Values from experiment

- CaSO4 (at 589 nm, anhydrite, average for natural mineral, middle principal value): refractive index (experimental) 1.6
- ZrO2 (film, at 500 nm, mixed orthorhombic and monoclinic, as-deposited, low packing density): refractive index (experimental) 1.8
- Ni (at 539.1 nm): refractive index (experimental) 1.8
- Be2SiO4 (at 589 nm, phenakite, least principal value): refractive index (experimental) 1.7
- SiC (at 632.8 nm, in the basal plane): refractive index (experimental) 2.6
- Al2SiO5 (at 589 nm, andalusite, natural mineral, middle principal value): refractive index (experimental) 1.6
- GaAs (at 187.8 nm, 298 K): refractive index (experimental) 1.2
- ZnS (β): refractive index (experimental) 2.4
- Mg (at 630 nm): refractive index (experimental) 0.4
- CaCu(AsO4)(OH) (at 589 nm, conichalcite, natural crystal, minor V for As, greatest principal value): refractive index (experimental) 1.8
- Al2SiO5 (at 589 nm, fibrolite (sillimanite), mean of highest and lowest indices): refractive index (experimental) 1.7
- Nd2(SO4)3(H2O)8 (C2/c, at 589 nm, greatest principal value): refractive index (experimental) 1.6
- CsAlSi2O6 (at 589 nm, pollucite, single value listed): refractive index (experimental) 1.5
- Pt(NH3)2Cl2 (isomer with NH3 trans to NH3, middle principal value): refractive index (experimental) 1.8
- KNO3 (at 768 nm, middle principal value): refractive index (experimental) 1.5
- AlAs (at 1000 nm): refractive index (experimental) 2.9